Measured properties

formula, source, Schottky defect formation energy [kcal/mol]
LiF, measured, 58
TlCl, measured, 30